compound	Young's modulus (experimental) [GPa]
SiO2 (amorphous)	79.9
BN (film, h-BN, CVD-grown nanosheet, 15 nm thick, in the basal plane)	1160
CsNiF3 (P63/mmc, hexagonal, measured at 1.25 kHz, in the basal plane, 4 K)	74
Fe2B (tetragonal)	284.39
Fe (bcc, derived from single-crystal elastic constants, along [111])	280
Al2O3 (polycrystal, commercial alumina fibre, axial tension)	373
TiO2 (ceramic, tetragonal, polycrystal average computed from measured single-crystal data, 293 K)	287
Al (along [111])	75.46
Na0.82Cd0.18NbO3.09 (ceramic, poled ceramic, 298 K)	93
W (Im-3m, bcc)	410
SiC	401
KPb2Cl5 (monoclinic, along [010])	24.9
MgAl2O4 (Fd-3m, ceramic, spinel, grain size 50-200 um, 298 K)	275
Al (along [100])	63.7
Ta (polycrystal, annealed at 1400 C, 298 K)	191
Al2O3 (ceramic, sintered, density 3.92 g/cm3, about 99% dense)	386
TiC (298 K)	390
SiC (ceramic, pressureless-sintered)	405
Cu (fcc)	126
(ZrO2)0.97(Y2O3)0.03 (ceramic, tetragonal)	210
Pd (Fm-3m, fcc (A1), in tension)	110
Al2O3 (ceramic, 99.5% pure, 3.89 g/cm3)	370
Ba2YbAlO5 (ceramic, monoclinic)	109.4
Al2O3 (R-3c, ceramic, corundum, 0% porosity, 298 K)	411